Measured properties

Na2Ca10Al20Si6P10O60(OH)36(H2O)16 (I213, viséite, cubic (ANA type), high-temperature cubic form) | experimental | unit cell a = 13.65 Å